Q: What standard entropy has been measured for S (rhombic, 298 K)?
A: 32 J/(mol K).